CrO3 (298 K) | experimental | formation enthalpy -140 kcal/mol
MgO (fcc, 298 K) | experimental | formation enthalpy -144 kcal/mol
BaHAsO4(H2O) (298 K) | experimental | formation enthalpy -412 kcal/mol
Na4Zr2Si3O12 (298 K) | experimental | formation enthalpy -1520 kcal/mol
NaBr(H2O)2 (298 K) | experimental | formation enthalpy -227 kcal/mol
ThC (298 K) | experimental | formation enthalpy -30 kcal/mol
MnTe (298 K) | experimental | formation enthalpy -26 kcal/mol
PuF3 (298 K) | experimental | formation enthalpy -375 kcal/mol
ThS1.03 (298 K) | experimental | formation enthalpy -97 kcal/mol
CaOCl2(H2O)1 (298 K) | experimental | formation enthalpy -249 kcal/mol
CaAl2Si2O8(H2O)2 (lawsonite) | experimental | formation enthalpy -1160 kcal/mol
K2SO3 | experimental | formation enthalpy -273 kcal/mol
CeAl4 (298 K) | experimental | formation enthalpy -39 kcal/mol
CoS (precipitated, 298 K) | experimental | formation enthalpy -19 kcal/mol
AgI(NH3)3 | experimental | formation enthalpy -72 kcal/mol
PbO (yellow, 298 K) | experimental | formation enthalpy -52 kcal/mol
Fe2N | experimental | formation enthalpy -3 kcal/mol
GdPb3 (Pm-3m, AuCu3 type, 298 K) | experimental | formation enthalpy -43 kcal/mol
CsPO3 (298 K) | experimental | formation enthalpy -297 kcal/mol
Mo2B (tetragonal) | experimental | formation enthalpy -22 kcal/mol
NaH (Fm-3m, rock-salt) | experimental | formation enthalpy -14 kcal/mol
HBO2 (II, 298.15 K) | experimental | formation enthalpy -190 kcal/mol
NaCl (Fm-3m, rock salt) | experimental | formation enthalpy -98 kcal/mol
BaS (alternative value) | experimental | formation enthalpy -111 kcal/mol
SrF2 | experimental | formation enthalpy -290 kcal/mol
NaTe3 (298 K) | experimental | formation enthalpy -50 kcal/mol
Na0.8Ca0.2Al1.2Si2.8O8 (oligoclase) | experimental | formation enthalpy -951 kcal/mol
P4O10 (298 K) | experimental | formation enthalpy -713 kcal/mol
SiC (F-43m, β, cubic, 298 K) | experimental | formation enthalpy -16 kcal/mol
SiO2 (α-quartz, 298 K) | experimental | formation enthalpy -217 kcal/mol
HgS (red, 298 K) | experimental | formation enthalpy -13 kcal/mol
Al4B2O9 (298 K) | experimental | formation enthalpy -1120 kcal/mol